Band gap
- sodium hexatitanate: 3.5 eV
- strontium niobium oxynitride (SrNbO2N): 1.8 eV
- Rh2O3 (I): 1.4 eV
- sodium tetratungstate: 3.1 eV